Measured properties

[measured] K2PbCu4O2(SO4)4 (P21/c, at 589 nm, eleomelanite, natural crystal with minor Ca, greatest principal value): refractive index = 1.734
[measured] Ni6Fe2(OH)16CO3(H2O)4 (at 589 nm, reevesite, in the basal plane): refractive index = 1.735
[measured] (NH4)3(ClO4)(CrO4) (at 589 nm, greatest principal value): refractive index = 1.668
[measured] Ca10(PO4)6CO3(H2O) (at 589 nm, along c): refractive index = 1.598
[measured] Be2SiO4 (at 589 nm, phenakite, along c): refractive index = 1.67
[measured] GaAs (at 365 nm): refractive index = 3.6
[measured] Na2Cr2O7(H2O)2 (at 589 nm, least principal value, 298 K): refractive index = 1.661
[measured] Ca6Si2O7(OH)6 (P-3, at 589 nm, jaffeite, in the basal plane): refractive index = 1.596
[measured] (NaPO3)3(H2O)6 (at 589 nm, least principal value): refractive index = 1.433
[measured] Al (film, at 400 nm, evaporated opaque film): refractive index = 0.4
[measured] PbFe2(AsO4)2(OH)2 (Cccm, at 589 nm, carminite, middle principal value): refractive index = 2.05
[measured] MgSO4(H2O)7 (at 589 nm, middle principal value): refractive index = 1.4555
[measured] KH2PO4 (at 400 nm, absolute index, in the basal plane, 298 K): refractive index = 1.5245
[measured] Na3AsO4(H2O)12 (at 589 nm, along c): refractive index = 1.4669
[measured] FeAl2GeO5(OH)2 (P-1, at 589 nm, carboirite, least principal value): refractive index = 1.731
[measured] Ba2NaNb5O15 (at 1014 nm, greatest principal value): refractive index = 2.263